Measurements on Rh (film, at 10000 nm, freshly evaporated) yield a reflectance of 96 %.

By experiment, one obtains for Au (at 600 nm, polished, near-normal incidence) a reflectance of 87 %.

Measurements on LiF (at 1550 nm) yield a reflectance of 3 %.

Measurements on Cu (at 750 nm) yield a reflectance of 98 %.

Measurements on Cu6PbO8 (at 589 nm, murdochite) yield a reflectance of 17.4 %.

By experiment, one obtains for Hg3CrO4S2 (P21/c, at 546 nm, edoylerite, higher of two polarisations) a reflectance of 19.7 %.

Measurements on Cu2S (at 580 nm, chalcocite (monoclinic, pseudo-orthorhombic)) yield a reflectance of 30.2 %.

Measurements on Rh (at 1000 nm, polished, near-normal incidence) yield a reflectance of 84 %.

Measurements on Al (film, at 400 nm, freshly evaporated opaque film) yield a reflectance of 92.4 %.

Measurements on Si (at 826.5 nm) yield a reflectance of 32.7 %.

Measurements on Fe3S4 (Fd-3m, at 640 nm, greigite) yield a reflectance of 37.1 %.

Measurements on Ag (at 10000 nm, 298 K) yield a reflectance of 99.51 %.

By experiment, one obtains for Ti (at 1500 nm, 25 deg incidence, bright metal surface, 298 K) a reflectance of 60 %.

By experiment, one obtains for Zn (at 1000 nm, polished metal) a reflectance of 49 %.

Measurements on Pd2Sn (Pnma, at 640 nm, paolovite, R1 polarisation, natural mineral) yield a reflectance of 57.7 %.

By experiment, one obtains for Ag (visible light) a reflectance of 95 %.